| formula | bulk modulus [GPa], experimental |
|---|---|
| Ag (fcc, commercial purity) | 100 |
| TlCl (adiabatic) | 24 |
| CrVAlC (MAX 211) | 219 |
| Mo (bcc) | 264 |
| AgBr (cubic, from single-crystal elastic constants, 293 K) | 40.8 |
| Mg1.8Fe0.2SiO4 (olivine, isothermal, isotropic average, 600 K) | 121.2 |
| Ag0.96Au0.04 (294 K) | 103.2 |
| MgO (Fm-3m, periclase) | 162.1 |
| C (diamond) | 442.27 |
| MgAl2O4 (isothermal, 500 K) | 200.8 |
| SiC (F-43m, 3C) | 218 |
| Y (298 K) | 41 |
| KCl0.205Br0.795 (adiabatic, 523 K) | 14.27 |
| Pd (Fm-3m, fcc, derived from single-crystal elastic constants, 298 K) | 193.1 |
| Er | 47.4 |
| NiO (Fm-3m, rocksalt) | 190 |